Measured properties

Experiment gives SrB6 (effective Richardson value) a work function of 2.7 eV.
Experiment gives C (monolayer, graphene, monolayer graphene on SiC) a work function of 4.55 eV.
Experiment gives ZnO (catalyst support, n-type) a work function of 4.6 eV.
Experiments find that Ca (polycrystal) has a work function of 2.8 eV.